Laboratory data

Q: What saturation magnetisation has been measured for Fe (0 K)?
A: 2.199 T.

Q: What saturation magnetisation has been measured for Fe0.512Ni0.488 (50 wt% Ni, 298 K)?
A: 1.6 T.

Task: give the experimental result for Y3Fe5O12 (garnet, 0 K).
Answer: saturation magnetisation 0.251 T

Task: give the experimental result for Fe (saturation induction Bs, electrical-grade pure iron).
Answer: saturation magnetisation 2.15 T

Task: give the experimental result for Gd.
Answer: saturation magnetisation 2.59 T

Q: What saturation magnetisation has been measured for Fe?
A: 2.19 T.

Task: give the experimental result for Yb3Fe5O12 (Ia-3d, garnet, 293 K).
Answer: saturation magnetisation 0.15 T

Q: What saturation magnetisation has been measured for Sm2Fe17N3 (slightly nitrogen-deficient, N3-delta, 453 K)?
A: 1.28 T.

Task: give the experimental result for BaFe12O19 (298 K).
Answer: saturation magnetisation 0.46 T

Q: What saturation magnetisation has been measured for La0.70Sr0.30MnO3 (rhombohedral)?
A: 0.55 T.

Q: What saturation magnetisation has been measured for Ni (Fm-3m, fcc, 288 K)?
A: 0.6084 T.

Q: What saturation magnetisation has been measured for Fe2O3 (γ, spinel, 293 K)?
A: 0.52 T.

Q: What saturation magnetisation has been measured for BaFe12O19 (saturation flux density, typical permanent magnet material, 298 K)?
A: 0.41 T.

Task: give the experimental result for Gd2Fe14B (293 K).
Answer: saturation magnetisation 0.893 T

Task: give the experimental result for BaFe12O19 (ceramic, sintered magnet grade).
Answer: saturation magnetisation 0.45 T

Q: What saturation magnetisation has been measured for Fe73P27 (film, electrodeposited film)?
A: 1.4 T.